According to lab measurements, Ta3Si (P42/n, Ti3P type) has a unit cell of a = 10.19 Å, c = 5.17 Å.

According to lab measurements, Li3Sb (β, cubic BiF3 type) has a unit cell of a = 6.572 Å.

According to lab measurements, SmRh2 (Fd-3m, MgCu2 type, Sm-rich) has a unit cell of a = 7.54 Å.

According to lab measurements, NbCrGe (Laves phase) has a unit cell of a = 4.949 Å.

According to lab measurements, CaB3O5(OH) (fabianite) has a unit cell of a = 6.593 Å, b = 10.488 Å, c = 6.365 Å.

According to lab measurements, LiGaBr3 has a unit cell of a = 8.007 Å, b = 10.489 Å, c = 6.535 Å.

According to lab measurements, As2S3 (orpiment) has a unit cell of a = 11.46 Å, b = 9.56 Å.

According to lab measurements, Zr3Sn (Pm-3n, beta-W type) has a unit cell of a = 5.634 Å.

According to lab measurements, BaGeO3 (high-temperature chain-like pyroxenoid) has a unit cell of a = 4.58 Å, b = 5.68 Å, c = 12.76 Å.

In the laboratory, BaTiO3 (orthorhombic, 263 K) shows a unit cell of a = 3.99 Å, b = 5.669 Å, c = 5.682 Å.

In the laboratory, PbBi2Ta2O9 (tetragonal perovskite-type subcell) shows a unit cell of a = 3.88 Å.

In the laboratory, Nb3Ge (Pm-3n, A15, neutron-irradiated to 3.4e19 n/cm2, order parameter 0.46) shows a unit cell of a = 5.174 Å.

In the laboratory, Zn2TiO4 (spinel, 298 K) shows a unit cell of a = 8.469 Å.

According to lab measurements, Mg2(BO3)1.14F0.58 (α) has a unit cell of a = 20.44 Å, b = 4.53 Å, c = 11.8 Å.

In the laboratory, URu2Si2 (I4/mmm) shows a unit cell of a = 4.13 Å, c = 9.57 Å.

According to lab measurements, Zr (P63/mmc, α, hcp) has a unit cell of a = 3.238 Å, c = 5.14 Å.

In the laboratory, Dy2O2Bi (I4/mmm, polycrystal, ThCr2Si2 type, nominal O amount 1.3) shows a unit cell of a = 3.882 Å, c = 13.273 Å.

In the laboratory, TiAs2 (TiAs2 type) shows a unit cell of c = 3.479 Å.

In the laboratory, Ti2Rh6B (Fm-3m, 298 K) shows a unit cell of a = 7.819 Å.

In the laboratory, FeCO3 (R-3c, siderite, calcite type) shows a unit cell of a = 4.689 Å, c = 15.373 Å.

According to lab measurements, La2O3 (P-3m1, La2O3 type (D5_2)) has a unit cell of a = 3.93 Å, c = 6.11 Å.

In the laboratory, RbBr (Fm-3m, B1) shows a unit cell of a = 6.89 Å.

According to lab measurements, Na5Lu9F32 (Fm-3m, cubic, 298 K) has a unit cell of a = 5.463 Å.

In the laboratory, MgNH4PO4(H2O)6 (struvite) shows a unit cell of a = 6.941 Å, b = 6.137 Å, c = 11.199 Å.